BaLa2O4 (CaFe2O4 type) was studied experimentally, and its unit cell equals a = 10.675 Å, b = 12.645 Å, c = 3.702 Å.
LiCl (Fm-3m, rock salt) was studied experimentally, and its unit cell equals a = 5.17 Å.
La2CuO4 (tetragonal 0201) was studied experimentally, and its unit cell equals a = 3.81 Å, c = 13.18 Å.
AgLi (β, cP2) was studied experimentally, and its unit cell equals a = 3.17 Å.
YAlO3 (orthorhombic perovskite) was studied experimentally, and its unit cell equals a = 5.33 Å, b = 7.375 Å, c = 5.18 Å.
As measured, Te (298 K) is found to have a unit cell of a = 4.457 Å, c = 5.929 Å.
CsTeF5 (orthorhombic) was studied experimentally, and its unit cell equals a = 10.221 Å, b = 6.651 Å, c = 8.33 Å.
As measured, MnGa (P4/mmm, L1_0) is found to have a unit cell of a = 3.88 Å, c = 3.64 Å.
YbRu3B2 (P6/mmm, hexagonal CeCo3B2 type) was studied experimentally, and its unit cell equals c = 3.003 Å.
As measured, Cd (hcp, probably low temperature) is found to have a unit cell of a = 2.968 Å, c = 5.526 Å.
La1.3Sr0.7CuO4 (I4/mmm, powder, K2NiF4 type, nominal Sr content, oxygen content not fixed) was studied experimentally, and its unit cell equals a = 3.763 Å, c = 13.156 Å.
PrB4 (tetragonal) was studied experimentally, and its unit cell equals a = 7.2 Å, c = 4.11 Å.